Measured properties

| composition | electronic permittivity, lab-measured |
|---|---|
| CdTe (polished on pitch, 80 K) | 7.2 |
| RbCl (low temperature) | 2.2 |
| NaBr (4 K) | 2.59 |
| Ge (table mostly at 300 K) | 15.8 |
| TiO2 (I41/amd, anatase, along c) | 5.41 |
| TlBr (from n squared) | 5.4 |
| TlCl | 5 |
| LiI (Fm-3m, NaCl type) | 3.8 |
| Rb2MnCl4 (I4/mmm, K2NiF4 type, along c, 300 K) | 3.2 |
| Se (gray (trigonal), high frequency, along c) | 11.6 |
| LaSrGaO4 (tetragonal, along a) | 4.54 |
| Al0.15Ga0.85N (film, strained on GaN, in the basal plane) | 4.98 |